Q: What density has been measured for FeO(OH) (orthorhombic)?
A: 4.28 g/cm³.

Task: give the experimental result for Ti0.25Fe0.75OF (P42/mnm, rutile, X-ray density).
Answer: density 4.46 g/cm³

Task: give the experimental result for NiTe2 (melonite, 298 K).
Answer: density 7.58 g/cm³

Task: give the experimental result for Pt (from specific gravity).
Answer: density 21.4 g/cm³

Q: What density has been measured for Bi2Mo3O12 (P21/c)?
A: 6.26 g/cm³.

Q: What density has been measured for HfAl (Cmcm, powder, Bf type, directly measured density)?
A: 8.97 g/cm³.

Q: What density has been measured for ZnAl2Se4 (chalcopyrite type)?
A: 4.37 g/cm³.

Task: give the experimental result for H2O (ice, air-free ice, approximate).
Answer: density 0.92 g/cm³

Task: give the experimental result for FClO3 (tetragonal, at liquid air temperature).
Answer: density 2.18 g/cm³

Task: give the experimental result for CaMn(BeOH)2Si5O13(H2O)2 (Pca21, chiavennite, calculated from X-ray cell).
Answer: density 2.657 g/cm³

Task: give the experimental result for (NH4)3B15O20(OH)8(H2O)4 (C2/c, ammonioborite, measured specific gravity).
Answer: density 1.76 g/cm³

Task: give the experimental result for PbSO4 (Pnma, anglesite).
Answer: density 6.321 g/cm³

Q: What density has been measured for U3Bi4 (cubic)?
A: 12.59 g/cm³.

Task: give the experimental result for CsMgAsO4(H2O)6 (F-43m, 291.35 K).
Answer: density 2.54 g/cm³

Task: give the experimental result for Ge(SO4)2.
Answer: density 3.92 g/cm³

Q: What density has been measured for Pb5Fe2(VO4)2O4 (P21/m, heyite)?
A: 6.3 g/cm³.

Task: give the experimental result for Pd(CN)2(NH3)2 (P21/c, cis, monoclinic).
Answer: density 2.41 g/cm³

Task: give the experimental result for Ca2B6O11(H2O)5 (298 K).
Answer: density 2.42 g/cm³

Task: give the experimental result for RbDySiS4 (orthorhombic, calculated from X-ray cell).
Answer: density 3.786 g/cm³

Task: give the experimental result for Se (α, blue, hexagonal, 293 K).
Answer: density 4.79 g/cm³

Q: What density has been measured for Si3N4 (amorphous, film, CVD from SiH4+NH3 at 850 C)?
A: 2.78 g/cm³.

Task: give the experimental result for Al2SiO5 (Pnnm, andalusite, from X-ray cell).
Answer: density 3.1426 g/cm³

Q: What density has been measured for MgSO4(H2O)7 (P212121, epsomite)?
A: 1.677 g/cm³.

Q: What density has been measured for Cu5GdS4 (hexagonal Cu5RTe4 type)?
A: 5.2 g/cm³.